Q: What band gap has been measured for CdSe (F-43m, zincblende, direct, 300 K)?
A: 1.68 eV.

Task: give the experimental result for SiC (hexagonal polytype, c = 15.117 A, 300 K).
Answer: band gap 3.0 eV